Values from experiment

Ti (β, low-temperature term of two-exponential fit, for Ni, 1200 to 1900 K) was studied experimentally, and its activation energy of diffusion equals 133 kJ/mol.